compound	thermal conductivity (experimental) [W/(m K)]
Ba (bcc, 298 K)	19
Al2O3 (sapphire, doped with 0.1 wt% Ti)	28
Al2SiO5 (kyanite, along c, 311 K)	17
Pt (very pure, 573 K)	75
Pb0.5In0.5 (approximate; composition converted from weight percent, 273 K)	20
AlN (ceramic, sintered at 1600 C with Y2O3-CaO-Li2O aid)	172
Ni (polycrystal, commercial purity)	91
Ni (273 to 373 K)	92